Reported measurements

In the laboratory, YbEr2S4 (orthorhombic Yb3S4 type) shows a unit cell of a = 13 Å, b = 13.2 Å, c = 3.9 Å.
According to lab measurements, La2AlO3N (I4/mmm) has a unit cell of a = 3.79 Å, c = 12.83 Å.
According to lab measurements, CrGe (P213, FeSi type (B20)) has a unit cell of a = 4.8 Å.
In the laboratory, SnBi6Te10 (trigonal, along a) shows a unit cell of a = 4.39 Å.
According to lab measurements, Ag8SnSe6 (P4232, γ, 473 K) has a unit cell of a = 11.12 Å.
In the laboratory, MgP4O11 (monoclinic P21/c polymorph) shows a unit cell of a = 5.34 Å, b = 22.23 Å, c = 7.45 Å.
In the laboratory, Mg5Hg3 (P63/mcm, Mn5Si3 type) shows a unit cell of a = 8.26 Å, c = 5.93 Å.
In the laboratory, Ti3Al (P63/mmc, polycrystal, α2, phase in two-phase Ti-Al alloy with about 1 at.% Cr and 0.5 at.% O) shows a unit cell of a = 5.73 Å, c = 4.63 Å.
In the laboratory, Tb2Ti2O7 (Fd-3m) shows a unit cell of a = 10.16 Å.
According to lab measurements, ZnCl2(NH3)2 (orthorhombic, Imam setting) has a unit cell of a = 7.81 Å, b = 8.51 Å, c = 8.11 Å.
According to lab measurements, Bi6Zn2Ta4O21 (H-BZT, high-temperature β, monoclinic zirconolite type) has a unit cell of a = 13.02 Å, b = 7.65 Å, c = 12.18 Å.
According to lab measurements, Sr9Mg(PO3OH)(PO4)6 (R3c, strontiowhitlockite, natural mineral with some Ca, Ba, Mn, Fe) has a unit cell of a = 10.64 Å, c = 39.54 Å.
In the laboratory, Cu(NH3)2Cl2 (powder, α) shows a unit cell of a = 7.78 Å, b = 10.65 Å, c = 5.82 Å.
In the laboratory, NaAlSi3O8 (albite, synthetic, grown at 700 C for 21 days, 1 kbar) shows a unit cell of a = 8.15 Å, b = 12.85 Å, c = 7.12 Å.
In the laboratory, GdBa2Cu3O7 (orthorhombic) shows a unit cell of a = 3.84 Å, b = 3.9 Å, c = 11.7 Å.
In the laboratory, BiCoO3 (P4mm, powder, tetragonal perovskite, 300 K) shows a unit cell of a = 3.73 Å, c = 4.72 Å.
In the laboratory, Eu1.85Ce0.15CuO4 (I4/mmm, powder, T' tetragonal, Ar-annealed, oxygen content nominal) shows a unit cell of a = 3.9 Å, c = 11.83 Å.
In the laboratory, Bi2Mn4O10 shows a unit cell of b = 8.53 Å.
According to lab measurements, Fe3(PO4)2(H2O)4 (ludlamite) has a unit cell of a = 10.5 Å, b = 4.64 Å.
According to lab measurements, HBO2 (P-43n, cubic γ) has a unit cell of a = 8.89 Å.
In the laboratory, EuTe (Fm-3m, 298.15 K) shows a unit cell of a = 6.6 Å.
According to lab measurements, PtTe2 (P-3m1, CdI2 type, 1143 K) has a unit cell of a = 4.05 Å, c = 5.33 Å.
In the laboratory, Pb4Sb6S13 (robinsonite, monoclinic) shows a unit cell of c = 24.42 Å.
According to lab measurements, AgCd (P63/mmc, β1, A3, phase between 186 and 475 °C) has a unit cell of a = 2.98 Å, c = 4.81 Å.